Measured properties

composition & method & refractive index \\
\hline
KBr (at 1550 nm) & experiment & 1.5 \\